Q: What unit cell has been measured for Sr3Sc(PO4)3 (I-43d, powder, eulytite)?
A: a = 10.066 Å.